Values from experiment

Task: give the experimental result for Cs2UCl6 (mean, 12-coordinated Cs, for Cs-Cl).
Answer: bond length 3.7 Å

Task: give the experimental result for Os (P63/mmc, hcp, for Os-Os, 298 K).
Answer: bond length 2.7 Å